Reported measurements

Task: give the experimental result for Li2IrO3 (γ, incommensurate spiral order).
Answer: Néel temperature 38 K